Experiment gives Ge (acceptor, Au2- level, for Au) a defect level below the conduction band of 40 meV.
Experiments find that ZnSe (donor, interstitial, approximate, for Li) has a defect level below the conduction band of 26 meV.
Experiments find that CdS (shallow muonium donor, from thermal ionisation, for Mu) has a defect level below the conduction band of 18 meV.
Experiment gives SiC (3C, donor, for N) a defect level below the conduction band of 54.2 meV.
Experiments find that GaP (electron trap, nearest-neighbour associate, derived from exciton localisation energy, for Cd(Ga)-O(P) associate) has a defect level below the conduction band of 400 meV.
Experiment gives SiC (cubic, donor, C site, for N) a defect level below the conduction band of 54 meV.
Experiments find that CdTe (film, donor, n-type film, for In, 1.6 K) has a defect level below the conduction band of 14.8 meV.
Experiment gives GaN (donor, group-III site, activation energy at donor concentration 3e17 cm-3, for Si) a defect level below the conduction band of 17 meV.
Experiments find that CuInS2 (donor, for In on Cu antisite) has a defect level below the conduction band of 145 meV.
Experiments find that Ga2O3 (film, 9.6e+15 carriers per cm³, β, donor, activation energy falls with doping, for Si) has a defect level below the conduction band of 45.6 meV.
Experiments find that Si (donor, thermal ionisation energy, for Te) has a defect level below the conduction band of 202 meV.
Experiments find that CuInS2 (donor, In-rich, for In interstitial) has a defect level below the conduction band of 72 meV.
Experiment gives SiC (P63mc, 6H, donor, cubic Si site, for P) a defect level below the conduction band of 130 meV.
Experiments find that Ge (donor, ground state 1S (lowest valley-orbit level), for Sb) has a defect level below the conduction band of 10.32 meV.
Experiments find that Si (for Mg) has a defect level below the conduction band of 107.5 meV.
Experiments find that Ge (donor, valley-orbit split 1s(T2) state, not ground state, for P) has a defect level below the conduction band of 9.9 meV.